compound, source, superconducting temperature [K]
CeIr5, experimental, 1.8
Rb3C60, experimental, 30